- Ca3Mn1.5Al0.5(SiO4)2(OH)4 (I41/acd, at 589 nm, henritermierite, along c): refractive index (experimental) 1.8
- Mg3(BO3)2 (at 589 nm, orthorhombic, least principal value): refractive index (experimental) 1.7
- Ca2P6O17 (at 589 nm, least principal value): refractive index (experimental) 1.5
- Ag (at 633 nm): refractive index (experimental) 0.13